compound	resistivity (experimental) [μΩ cm]
Mo (293 K)	6
Cd (electrical conductivity, 373 K)	9.251
SN (polymeric (SN)x, quasi-one-dimensional conductor, 298 K)	500
Ta (bcc)	12.3
Nd (residual resistivity subtracted, 150 K)	38.5
Mo (99.9% pure, 293 K)	5.2
Nd (273 K)	58
NiSi2 (film, metal reacted with polysilicon, 300 K)	50
K (Im-3m, bcc, 273.15 K)	6.49
Co0.4Ni0.6 (film, electrodeposited)	7.1
Tb (P63/mmc, α, close-packed hexagonal, along a, 298 K)	123.5
VB2 (298 K)	23
Th (polycrystal, 78.2 K)	3.9
Pt (ideal resistivity, 77 K)	1.78
Al (298 K)	2.83
Fe (bcc, electrical conductivity, 273 K)	8.85